Laboratory data

In the laboratory, PaH3 (Pm-3n, β (β-W type)) shows a unit cell of a = 6.65 Å.
According to lab measurements, Gd3(BO3)2F3 (powder) has a unit cell of a = 12.48 Å, b = 6.21 Å, c = 8.35 Å.
In the laboratory, TlTe (body-centred tetragonal) shows a unit cell of a = 12.95 Å, c = 6.17 Å.
In the laboratory, PbTaS3 (tetragonal) shows a unit cell of a = 4.07 Å, c = 11.97 Å.
According to lab measurements, TeO2 (α (paratellurite)) has a unit cell of a = 4.79 Å.
In the laboratory, Bi6Mo2O15 shows a unit cell of a = 24.79 Å, b = 5.8 Å, c = 23.53 Å.
According to lab measurements, CoMnSb (Fd-3m) has a unit cell of a = 11.75 Å.
According to lab measurements, TiAl3 (I4/mmm, D0_22) has a unit cell of a = 3.85 Å, c = 8.59 Å.
In the laboratory, DyAs (Fm-3m, NaCl structure) shows a unit cell of a = 5.79 Å.
According to lab measurements, Cs3Cu8Se6 has a unit cell of a = 19.08 Å, b = 4.08 Å, c = 10.45 Å.
According to lab measurements, (NH4)2SeBr6 (Fm-3m, K2PtCl6 type (J1_1)) has a unit cell of a = 10.48 Å.
According to lab measurements, In (293 K) has a unit cell of a = 4.59 Å, c = 4.95 Å.